Reported measurements

compound & method & Schottky barrier for electrons [eV] \\
\hline
GaAs (Ti-Pt-Au MESFET gate, ideality 1.1, with Ti) & experiment & 0.78 \\
Si ((100) face, n-type Si, polycrystalline randomly oriented IrSi, with IrSi) & experiment & 0.922 \\
Si (n-type Si, with VSi2) & experiment & 0.54 \\
GaAs ((100) face, n-type, CE surface, with Al, 300 K) & experiment & 0.9 \\
GaAs (film, 1e+16 carriers per cm³, MOCVD-grown GaAs, metal deposited in UHV, with Mg) & experiment & 0.62 \\
GaAs (lowest of three thresholds, conduction-band minimum, with Au) & experiment & 0.89 \\
GaAs (approximate, contact annealed at 200 C, with Al) & experiment & 0.8 \\
GaAs (as-deposited or annealed below 600 C, approximate, with Mo) & experiment & 0.95 \\
SiC (P63mc, (0001) face, 4H, with Cs) & experiment & 0.9 \\
Al2O3 (amorphous, film, ALD film on (100) Si, not crystallized, with Mg) & experiment & 2.6 \\
SiC (P63mc, (0001) face, 6H, n-type, Si-face, as-deposited contact, with Ti) & experiment & 0.73 \\
Ge (with Fe) & experiment & 0.42 \\
GaAs (n-type, PtAs2 formed at interface by annealing Pt contact, with PtAs2, 298 K) & experiment & 0.87 \\
Si (typical value, clean interface, zero field, with Au, 300 K) & experiment & 0.8 \\
GaAs (film, epitaxial contact, arsenic-rich MBE surface, with Ag) & experiment & 0.81 \\
Si (n-type, with Hf) & experiment & 0.55 \\
In0.1Ga0.9N (film, 6e+17 carriers per cm³, n-type, as-deposited contact, with Ir) & experiment & 0.81 \\
ZnO ((0001) face, remote oxygen plasma, vacuum unbroken, ideality factor 1.3, with Pd) & experiment & 0.53 \\
Si (with Cu, 300 K) & experiment & 0.58 \\
Si (n-type, about 0.5 ohm cm, with Cu) & experiment & 0.75 \\
SiO2 (metal Fermi level to SiO2 conduction band edge, MOS structure, with Mg) & experiment & 2.45 \\
GaAs (n-type, NH4OH:H2O2:H2O etched (residual oxide 8-10 A), contact annealed at 350 C, with Cu) & experiment & 0.86 \\
SiC (P63mc, 4H, n-type, unannealed contact, with Ir) & experiment & 1.31 \\
GaAs (sputtered Au:Mo contact, annealed 400 C 23 h, with Mo) & experiment & 0.82 \\